Measured properties

formula	breakdown field (experimental) [MV/cm]
Si3N4 (amorphous, film, PECVD film)	5
SiO2 (film, reactively sputtered film 0.1 um thick)	3
Al2O3 (amorphous, film, pyrolytic film deposited at 400 C)	2
MgAl2O4 (ceramic, spinel)	0.12
GaAs (at 1 kV operation)	0.3
C (diamond)	8
SiC (6H)	2
C (Fd-3m, diamond, undoped)	10
SiO2 (amorphous, film, approximate, thin tunnel oxide on silicon)	10
Al2O3 (ceramic, nominal 99.9% Al2O3, 0.25 mm thick specimen, 298 K)	0.32
In0.53Ga0.47As (300 K)	0.2
BeO (ceramic, 99% purity)	0.14